Reported measurements

- (PNCl2)5: melting point (measured) 41 °C
- ZrB12 (Fm-3m, UB12 type, incongruent): melting point (measured) 2030 °C
- BaUO3: melting point (measured) 2450 °C
- NaPO3: melting point (measured) 625 °C
- ZnS: melting point (measured) 1775 °C
- PuP (melts with decomposition, in argon at 2 atm): melting point (measured) 2600 °C
- GaP: melting point (measured) 1450 °C
- Ar (Fm-3m, fcc): melting point (measured) -189.4 °C
- Re5Si3: melting point (measured) 1810 °C
- HfC: melting point (measured) 3950 °C
- Rb3Bi2Br9 (incongruent): melting point (measured) 520 °C
- Bi2S3: melting point (measured) 777 °C
- LaI3: melting point (measured) 772 °C
- ZnSnP2 (or peritectic or liquidus temperature): melting point (measured) 968 °C
- Dy2O3: melting point (measured) 2408 °C
- (NH3)2(H2O) (solid): melting point (measured) -78.2 °C
- S (α (orthorhombic)): melting point (measured) 113 °C
- Mn2TiO4: melting point (measured) 1460 °C
- Sc2O3 (Ia-3): melting point (measured) 2430 °C
- BeAl2O4: melting point (measured) 2000 °C
- Ni2PSn (Pnma, incongruent (peritectic)): melting point (measured) 722 °C
- Ga2S3 (monoclinic): melting point (measured) 1090 °C
- PbWO4 (I41/a, scheelite): melting point (measured) 1123 °C
- Cr2O3 (R-3c, eskolaite): melting point (measured) 2265 °C